Values from experiment

composition	unit cell (measured)
EuFe0.75Mo0.25O3 (orthorhombic)	a = 5.374 Å, b = 5.633 Å, c = 7.708 Å
PtMnGa (F-43m, C1_b half-Heusler, 298 K)	a = 6.15 Å
YNi5 (hexagonal)	a = 4.883 Å, c = 3.967 Å
Na5V3F14 (P4/mnc, chiolite type)	a = 7.33 Å, c = 10.36 Å
Dy6Ni2.2Ga1.8 (I4/mcm, Y3Rh2 type)	a = 11.47 Å, c = 24.56 Å
PuC0.74 (Fm-3m, NaCl type, quenched from 673-908 K, 298 K)	a = 4.954 Å
CsMnF3 (P63/mmc, hexagonal BaTiO3 type (CsMnF3 I))	c = 15.1 Å
Co2RhS4 (Fd-3m, spinel)	a = 9.67 Å
Rb2PtF6 (powder, hexagonal)	a = 5.96 Å, c = 4.83 Å
TiS3 (ZrSe3 type, variant B)	a = 4.958 Å, b = 3.401 Å, c = 8.778 Å
Nb2C (α, orthorhombic)	a = 10.92 Å
Mg3Ce (Fm-3m, DO3)	a = 7.43 Å
BP (F-43m, sphalerite, low-temperature form, 298 K)	a = 4.538 Å
Si3N4 (α, hexagonal)	a = 7.8 Å
FeSe0.88 (P4/nmm, powder, tetragonal)	a = 3.775 Å, c = 5.528 Å
LiNi0.5Mn1.5O4 (P4332, powder, ordered spinel)	a = 8.17 Å
Fe2(CuO)4(BO3)2 (ludwigite type)	a = 9.397 Å, b = 12.02 Å, c = 3.13 Å
FeAsSe (arsenopyrite type, 298 K)	a = 5.877 Å
Zr (P63/mmc, hcp, 292 K)	a = 3.233 Å
Fe0.65Mn0.265Al0.075C0.01 (Fm-3m, polycrystal, fcc austenite, 298 K)	a = 3.631 Å
TiAl3 (I4/mmm, D0_22, larger face-centred cell, not the standard body-centred cell)	a = 5.436 Å
CuY3SnS7 (hexagonal)	a = 9.677 Å
HoNiSn2 (LuNiSn2 type)	a = 16 Å, b = 4.404 Å, c = 14.503 Å
TaON (ZrO2-type (monoclinic))	a = 4.968 Å, b = 5.037 Å, c = 5.185 Å
Rh3Sn2 (P63/mmc, B8, approximate composition)	a = 4.33 Å, c = 5.54 Å
SnO2 (P42/mnm, film, cassiterite, sintered thick film with 4 wt% glass frit, 298 K)	a = 4.742 Å, c = 3.189 Å
MnS (fcc)	a = 5.224 Å
TiH2 (fcc)	a = 4.458 Å
Ba(Na0.5Re0.5)O3 (Fm-3m, (NH4)3FeF6 type)	a = 8.296 Å
PuMn2 (Fd-3m, Cu2Mg type, Pu-rich)	a = 7.292 Å
RbVF3 (Pm-3m, cubic perovskite)	a = 4.182 Å
MnBi4Te7 (P-3m1)	a = 4.345 Å, c = 23.705 Å